When Cu26Cr2Ge6S32 (P-43n, colusite, total, p-type, 700 K) is measured, the thermal conductivity is 1.6 W/(m K).
Researchers measured Ti (polycrystal, commercial-purity heat-exchanger tube) and found that its thermal conductivity is 17 W/(m K).
Researchers measured KCl (Fm-3m) and found that its thermal conductivity is 6.53 W/(m K).
When KCl (pressed at 8900 atm, 83 K) is measured, the thermal conductivity is 40.2 W/(m K).
Researchers measured Cr2AlC (211 MAX phase, lattice part, 298 K) and found that its thermal conductivity is 7.6 W/(m K).
When ZnSe (polycrystal, vapor deposited, 773 K) is measured, the thermal conductivity is 7 W/(m K).
Researchers measured Fe (standard conditions) and found that its thermal conductivity is 74 W/(m K).
When CoF2 (rod axis 26 deg from c-axis, 150 K) is measured, the thermal conductivity is 15.5 W/(m K).
When SiO2 (amorphous, approximate typical value) is measured, the thermal conductivity is 1.4 W/(m K).
Researchers measured CaCO3 (R-3c, calcite, in the basal plane, 195 K) and found that its thermal conductivity is 5.761 W/(m K).
When SiO2 (amorphous, fused silica, 500 K) is measured, the thermal conductivity is 1.62 W/(m K).
Researchers measured Zn (polycrystal, 293 K) and found that its thermal conductivity is 108 W/(m K).
When Bi (under normal conditions) is measured, the thermal conductivity is 7.87 W/(m K).
When Cu (400 K) is measured, the thermal conductivity is 379 W/(m K).
Researchers measured Ti0.95Hf0.05NiSn (F-43m, half-Heusler, total, 298 K) and found that its thermal conductivity is 5.3 W/(m K).
When Fe (polycrystal, Armco iron, commercial purity, 273 K) is measured, the thermal conductivity is 70.7 W/(m K).
Researchers measured Al2O3 (373 K) and found that its thermal conductivity is 28.9 W/(m K).
Researchers measured (ZrO2)0.98(Y2O3)0.02 (ceramic, tetragonal, TZP, 2 mol% Y2O3, minor cubic phase) and found that its thermal conductivity is 2 W/(m K).
When C (Fd-3m, diamond, high-pressure synthetic) is measured, the thermal conductivity is 2000 W/(m K).
Researchers measured U0.80Pu0.20O2 (700 K) and found that its thermal conductivity is 4.93 W/(m K).
When Zr (1000 K) is measured, the thermal conductivity is 21.5 W/(m K).
When Ge (373 K) is measured, the thermal conductivity is 46.65 W/(m K).
Researchers measured GeTe (lattice part, Bi-doped, 800 K) and found that its thermal conductivity is 1.6 W/(m K).
When SiC (ceramic, low-temperature peak value, 130 K) is measured, the thermal conductivity is 390 W/(m K).